Values from experiment

- AlN: cohesive energy (experimental) 5.76 eV per atom
- Ag (sublimation energy at 0 K, 0 K): cohesive energy (experimental) 3.01 eV per atom
- Al2O3: cohesive energy (experimental) 6.428 eV per atom
- InAs: cohesive energy (experimental) 2.85 eV per atom
- ZnCl2: cohesive energy (experimental) 2.67 eV per atom
- Sc (standard sublimation enthalpy): cohesive energy (experimental) 3.9 eV per atom
- Sb (sublimation energy): cohesive energy (experimental) 2.7 eV per atom
- CsCl: cohesive energy (experimental) 3.23 eV per atom
- Zn (heat of sublimation extrapolated to 0 K, 0 K): cohesive energy (experimental) 1.3603 eV per atom
- Sb (standard sublimation enthalpy): cohesive energy (experimental) 2.72 eV per atom
- Pd: cohesive energy (experimental) 4.08 eV per atom
- F (solid): cohesive energy (experimental) 0.84 eV per atom
- Si (diamond): cohesive energy (experimental) 4.62 eV per atom
- BeO: cohesive energy (experimental) 6.07 eV per atom
- W (sublimation energy): cohesive energy (experimental) 8.29 eV per atom
- Y2O3 (cubic, 0 K): cohesive energy (experimental) 7.2726 eV per atom
- U: cohesive energy (experimental) 5.55 eV per atom
- Ag (sublimation enthalpy): cohesive energy (experimental) 3 eV per atom
- Al (sublimation enthalpy): cohesive energy (experimental) 3.33 eV per atom
- V (heat of sublimation at 298 K, 298 K): cohesive energy (experimental) 5.33 eV per atom
- K (heat of vaporization at room temperature, 298 K): cohesive energy (experimental) 0.954 eV per atom
- Mg: cohesive energy (experimental) 1.5 eV per atom
- KF: cohesive energy (experimental) 3.81 eV per atom
- AlF3: cohesive energy (experimental) 5.35 eV per atom